compound, source, melting point [K]
"InSb (F-43m, zinc blende)", experimental, 809
"As2O3 (octahedral, triple point, 28 mm Hg)", experimental, 547
Bi, experimental, 545.5
Na2S2O3(H2O)5, experimental, 322
NaHg4 (incongruent), experimental, 430.2
"PbMoO4 (I41/a, scheelite)", experimental, 1341
"N2O (solid, approximate value)", experimental, 182.4
"UN (Fm-3m, NaCl type, under 1 atm N2)", experimental, 3035
"Nb (Im-3m, bcc)", experimental, 2740
LaAlO3 (pseudocubic perovskite), experimental, 2380
PbO (yellow), experimental, 1158
H2SO4(H2O)3, experimental, 237
Ga2K2P8O24, experimental, 1003
"NiGa (β, congruent)", experimental, 1493
S (S6·S10), experimental, 365
CoSi2, experimental, 1593